Reported measurements

Pd0.772Cu0.228 was studied experimentally, and its resistivity equals 40 μΩ cm.